Values from experiment

ZnSe by measurement -> density 5.28 g/cm³
ZnS (P63mc, wurtzite, 300 K) by measurement -> density 3.98 g/cm³
MgAl2(SO4)4(H2O)22 (pickeringite) by measurement -> density 1.79 g/cm³
CuCl2 (monoclinic, 298 K) by measurement -> density 3.4 g/cm³
Er (hexagonal, 298 K) by measurement -> density 9.07 g/cm³
Cs2Te by measurement -> density 4.3 g/cm³
Se (red monoclinic) by measurement -> density 4.39 g/cm³
Fe (293 K) by measurement -> density 7.871 g/cm³
ZrO2 (monoclinic) by measurement -> density 5.83 g/cm³
SiC (pure crystalline ceramic) by measurement -> density 3.22 g/cm³
AlAs (F-43m, zincblende, 300 K) by measurement -> density 3.717 g/cm³
AgI (iodyrite) by measurement -> density 5.7 g/cm³